Reported measurements

Ni (298 K) | measured | elastic constant C11 248 GPa
BN (cubic (c-BN)) | measured | elastic constant C11 820 GPa
CsCl (Pm-3m, CsCl type, adiabatic, 298 K) | measured | elastic constant C11 36.64 GPa
Cu (293 K) | measured | elastic constant C11 168.4 GPa